Experimental results

| compound | band gap [eV], measured |
|---|---|
| WS2 (layer-type structure) | 1.35 |
| La2Pb4Se7 (p-type) | 0.86 |
| TmTe (approximate value) | 0.3 |
| CuGaS2 | 2.4 |
| C | 5.4 |
| AlAs (298 K) | 2.31 |
| Na3Sb (hexagonal, n-type) | 1.1 |
| CdTe (film, MOCVD-grown) | 1.49 |
| InN (P63mc, wurtzite, direct) | 0.6 |
| Si (amorphous) | 1.4 |
| Cu2O (direct, 0 K) | 2.17 |
| GaN (wurtzite, direct, T up to about 10 K, 10 K) | 3.5 |
| Ga0.525In0.475P (film, direct, spontaneously ordered (along [111]), PL peak energy, photoluminescence peak, 298 K) | 1.86 |
| AlN (2H, direct) | 6.05 |
| PbTe (approximate) | 0.2 |
| SiC (P63mc, 2H, 4.2 K) | 3.33 |